composition	superconducting temperature (experimental) [K]
Bi1.8Pb0.2Ba1.95Ti0.05Ca2Cu3O10 (ceramic, midpoint of resistive transition, nominal composition)	114.55
TlBa2Ca2Cu3O9 (ceramic, Tl-1223, approximate value, ambient-pressure synthesis, optimally doped by Ar annealing, oxygen content not determined)	130